## N2H6SO4
Experimental results
unit cell: a = 8.25 Å, b = 9.16 Å, c = 5.53 Å

## Ir (Fm-3m, fcc, 298 K)
Experimental results
unit cell: a = 3.83 Å